Laboratory data

[measured] CaMnSi2O6 (johannsenite): density = 3.6 g/cm³
[measured] Na4SnTe4 (orthorhombic): density = 4.097 g/cm³
[measured] Al2Si2O5(OH)4 (powder, kaolin, typical pigment, from specific gravity): density = 2.5 g/cm³
[measured] TiO2 (P42/mnm, rutile): density = 4.2743 g/cm³
[measured] HgS (hexagonal (distorted NaCl)): density = 8.1 g/cm³
[measured] SiO2 (amorphous, lechatelierite, approximate value): density = 2.2 g/cm³
[measured] Pb13Sb7S23 (meneghinite, specific gravity, natural crystals): density = 6.36 g/cm³
[measured] Ta2O5 (rhomb): density = 8.2 g/cm³
[measured] Tb2S3 (α (orthorhombic)): density = 6.28 g/cm³
[measured] Ti2AlN (H phase, from X-ray lattice parameters, 298 K): density = 4.31 g/cm³
[measured] Eu (Im-3m, bcc, calculated from cell dimensions): density = 5.244 g/cm³
[measured] GaSb4S6Se (orthorhombic, experimental): density = 4.6 g/cm³
[measured] Rh3Pb2Se2: density = 10.76 g/cm³
[measured] Pt0.826Rh0.174 (10 wt% Rh): density = 20 g/cm³
[measured] Fe (77 K): density = 7.9123 g/cm³
[measured] Cu0.5In2.5S4 (Fd-3m, spinel): density = 4.85 g/cm³